Measured properties

compound, source, elastic constant C12 [GPa]
"RbBr (Fm-3m, NaCl structure, adiabatic, 298 K)", measured, 5
"Zr (P63/mmc, hcp, 673 K)", measured, 80
"MgO (Fm-3m, periclase)", measured, 96
"NaCl (Fm-3m, rocksalt)", measured, 12